Laboratory data

Task: give the experimental result for Ti.
Answer: Vickers hardness 2.5 GPa

Task: give the experimental result for VN1.00 (Fm-3m, B1 (NaCl), 300 K).
Answer: Vickers hardness 5.7 GPa

Task: give the experimental result for Bi0.5Sb1.5Te3 (polycrystal, mechanically alloyed, spark plasma sintered).
Answer: Vickers hardness 0.81 GPa

Task: give the experimental result for KCl (Fm-3m, NaCl structure).
Answer: Vickers hardness 0.11 GPa

Q: What Vickers hardness has been measured for Al2O3 (ceramic, grain size 3 um, 99.9% dense)?
A: 20.1 GPa.

Q: What Vickers hardness has been measured for Pr (hexagonal)?
A: 0.4 GPa.

Task: give the experimental result for Nd0.01Ce0.08Zr0.91O1.995 (ceramic, tetragonal, 96.6% dense, 1.1 um grains).
Answer: Vickers hardness 8.9 GPa

Q: What Vickers hardness has been measured for Pb?
A: 0.032 GPa.